Measured properties

composition & method & diffusion prefactor D0 [cm²/s] \\
\hline
Fe0.9872Mn0.0128 (polycrystal, fcc, for Ni) & experiment & 0.364 \\
Fe0.98Zn0.02 (α, chemical diffusion, paramagnetic region, for Zn, 1072 to 1169 K) & experiment & 38 \\
Zr (for H) & experiment & 0.0042 \\
Si (isoconcentration with boron, vacuum diffusion, for Ga, 1173 to 1323 K) & experiment & 60 \\
ZnO (in 1 atm Zn vapour, for Zn, 1173 to 1299 K) & experiment & 4.8 \\
InSb (for Cd, 633 to 773 K) & experiment & 0.00013 \\
W0.733Re0.267 (for Re, 2273 to 2673 K) & experiment & 0.0092 \\
NaCl (Fm-3m, NaCl type, for Na, 873 to 999 K) & experiment & 33.1 \\
Mo (for H, 1296 to 1916 K) & experiment & 0.158 \\
SiO2 (amorphous, film, wet oxide, high-dose implanted B, for B, 1323 to 1473 K) & experiment & 4846 \\
Al (Fm-3m, fcc, for Cu) & experiment & 0.15 \\
Th (β, for C, 1713 to 1988 K) & experiment & 0.022 \\
Cu (fcc, monovacancy term of two-exponential fit, for Cu) & experiment & 0.16 \\
Se (for S, in the basal plane, 333 to 363 K) & experiment & 1700 \\
Co (β, for Co, 1373 to 1673 K) & experiment & 0.5 \\
Si (neutral-defect term of the doping-dependent diffusivity, for As) & experiment & 0.066 \\